Values from experiment

compound	formation enthalpy (lab-measured) [kJ/mol]
P4S3 (orthorhombic, 298 K)	-154.4
WCl6	-594.13
NaCl (298 K)	-411.4
Na2SiO3 (amorphous, glass, 298 K)	-1506
Ba2MgUO6 (perovskite type, 298.15 K)	-3245.9
CaSiO3 (β, 298 K)	-1635.7
Na2SO4 (298 K)	-1391
VCl2 (hexagonal, 298 K)	-461.5
Na4V2O7 (hexagonal, 298 K)	-2917
Li2U2O7 (298.15 K)	-3213.6
MoSe2 (298 K)	-234.4
Al0.39Cu0.61 (δ, 298 K)	-21.3